Laboratory data

When FeAsS (P21/c, arsenopyrite, calculated from cell) is measured, the density is 6.18 g/cm³. Researchers measured CaNa2Al4Si4O16 (Pca21, lisetite) and found that its density is 2.73 g/cm³. Researchers measured BP and found that its density is 2.9 g/cm³. When As2S3 (P21/c, orpiment, X-ray density) is measured, the density is 3.494 g/cm³. When TiOSO4 is measured, the density is 2.96 g/cm³. When ZnS (P63mc, wurtzite) is measured, the density is 4.075 g/cm³. When Si (bulk) is measured, the density is 2.3 g/cm³. Researchers measured K2S2O3 and found that its density is 2.59 g/cm³. When Cs3BP2 (monoclinic, X-ray density) is measured, the density is 3.548 g/cm³. Researchers measured Cd (solid near melting point, 591 K) and found that its density is 8.37 g/cm³. Researchers measured S (orthorhombic, 293 K) and found that its density is 2.06 g/cm³. Researchers measured GaCl2 and found that its density is 2.74 g/cm³. Researchers measured TiO2 (powder, rutile) and found that its density is 4.1 g/cm³. Researchers measured BaCl2 (orthorhombic, 298 K) and found that its density is 3.86 g/cm³. Researchers measured RbZr2(PO4)3 (directly measured density) and found that its density is 3.51 g/cm³. When C (amorphous, film, sputtered amorphous carbon, 5% sp3) is measured, the density is 2.2 g/cm³. Researchers measured CaS (296.75 K) and found that its density is 2.56 g/cm³. When Cu(NH3)4SO4(H2O) (orthorhombic, given as relative density) is measured, the density is 1.81 g/cm³. Researchers measured Fe (α, electrolytic iron with 0.02% C) and found that its density is 7.876 g/cm³. Researchers measured Pb4Sb2S7 (meneghinite, natural mineral, from specific gravity) and found that its density is 6.36 g/cm³. When Al2O3 is measured, the density is 3.95 g/cm³. Researchers measured CaCe(CO3)2F (C2/c, synchysite-(Ce), measured specific gravity, natural mineral) and found that its density is 3.9 g/cm³. When ZnO (point group 6mm) is measured, the density is 5.68 g/cm³. Researchers measured CaCN2 (293 K) and found that its density is 2.29 g/cm³. When Am (β, fcc, 293 K) is measured, the density is 13.65 g/cm³. Researchers measured LiMgBN2 (tetragonal) and found that its density is 1.81 g/cm³. When Al (99.4% purity) is measured, the density is 2.7 g/cm³. Researchers measured CdMoTeO6 (tetragonal, X-ray density) and found that its density is 5.682 g/cm³. Researchers measured Ge (A4, 293 K) and found that its density is 5.32 g/cm³. Researchers measured Ti (α, hcp, 293 K) and found that its density is 4.5 g/cm³. Researchers measured K3Sb (P63/mmc, hexagonal, calculated from crystal structure) and found that its density is 2.35 g/cm³. When UO2Mo2O7(H2O)3 (iriginite, from X-ray cell) is measured, the density is 4 g/cm³.